CoTe (298 K) by measurement -> formation enthalpy -38 kJ/mol
Ca2Al2SiO7(H2O)7 (AFm, 298 K) by measurement -> formation enthalpy -6066.8 kJ/mol
H3PO2 (298 K) by measurement -> formation enthalpy -604.01 kJ/mol
W5Si3 (tetragonal, 298 K) by measurement -> formation enthalpy -135.1 kJ/mol
AgI (II, 298 K) by measurement -> formation enthalpy -62.38 kJ/mol
CaMg(CO3)2 (hexagonal) by measurement -> formation enthalpy -2315 kJ/mol
KAlSi3O8 (maximum microcline, 298.15 K) by measurement -> formation enthalpy -3971.4 kJ/mol
N2H5NO3 (solid, 298 K) by measurement -> formation enthalpy -247 kJ/mol